| Compound | Band gap (eV) |
|---|---|
| UPt2Ge2 | 0 |
| Pb4Pt | 0 |
| Pt3Y7 | 0 |
| PtCo | 0 |
| Au0.5Pt0.5 | 0 |
| PtS2 | 0.95 |